Laboratory data

Experiment gives ZnYb2S4 (Pnma, olivine type) a band gap of 2.5 eV.